Experimental results

- Cu2O: formation enthalpy (experimental) -41 kcal/mol
- SrSeO3 (298 K): formation enthalpy (experimental) -250 kcal/mol
- SiO2 (tridymite, 298 K): formation enthalpy (experimental) -216 kcal/mol
- GeO2 (tetragonal, 298 K): formation enthalpy (experimental) -139 kcal/mol
- Mg(ClO4)2: formation enthalpy (experimental) -134 kcal/mol
- KCl (293 K): formation enthalpy (experimental) -105 kcal/mol
- VC0.88 (298.15 K): formation enthalpy (experimental) -24 kcal/mol
- UO3(H2O)2 (298 K): formation enthalpy (experimental) -437 kcal/mol
- InS (298 K): formation enthalpy (experimental) -33 kcal/mol
- AsI3 (298 K): formation enthalpy (experimental) -14 kcal/mol
- CrB2 (298 K): formation enthalpy (experimental) -30 kcal/mol
- K2S2O6 (298 K): formation enthalpy (experimental) -414 kcal/mol